Measured properties

[lab-measured] Ni0.8Zn0.2Fe2O4 (ceramic, spinel): Curie temperature = 400 °C
[lab-measured] Co0.925Ti0.075 (solid solution): Curie temperature = 908 °C